Values from experiment

Researchers measured Au (Fm-3m, fcc, adiabatic, 298 K) and found that its elastic constant C44 is 42 GPa.
When GaAs is measured, the elastic constant C44 is 59 GPa.
When AlN (hexagonal, extracted by fitting measured SAW data) is measured, the elastic constant C44 is 123 GPa.